Q: What quadrupole splitting has been measured for Eu0.6Gd0.4FeO3 (for Eu, 298 K)?
A: 5.92 mm/s.

Task: give the experimental result for BaSnF4 (polycrystal, Sn(II) doublet, high temperature dry preparation, for Sn, 298 K).
Answer: quadrupole splitting 1.53 mm/s

Task: give the experimental result for SnO (for Sn, 295 K).
Answer: quadrupole splitting 1.43 mm/s

Task: give the experimental result for FeAl2O4 (Fd-3m, hercynite, sintered at 1323 K, for Fe, 295 K).
Answer: quadrupole splitting 1.6 mm/s

Task: give the experimental result for Sm3Fe24.0Cr5.0 (Fe site group 1 of 5, for Fe, 4.2 K).
Answer: quadrupole splitting 0.1 mm/s

Q: What quadrupole splitting has been measured for FeOOH (Pnma, goethite (α), paramagnetic doublet above Néel temperature, approximate, for Fe)?
A: 0.5 mm/s.

Task: give the experimental result for Fe6(OH)12CO3(H2O)3 (trebeurdenite, Fe2+ doublet, for Fe, 78 K).
Answer: quadrupole splitting 2.9 mm/s

Task: give the experimental result for CuFe2O4 (ceramic, cubic, magnetic sextet, quenched from 1000 C, for Fe, 298 K).
Answer: quadrupole splitting 0.11 mm/s

Q: What quadrupole splitting has been measured for FeSiF6(H2O)6 (low temperature, for Fe)?
A: 3.61 mm/s.

Task: give the experimental result for FeSO4(H2O)7 (melanterite, for Fe).
Answer: quadrupole splitting 3.3 mm/s

Q: What quadrupole splitting has been measured for SrFe4Cr8O19 (4f1 site, paramagnetic, for Fe, 295 K)?
A: 0.36 mm/s.

Task: give the experimental result for FeOOH (akaganeite, first of two doublets, for Fe, 300 K).
Answer: quadrupole splitting 0.55 mm/s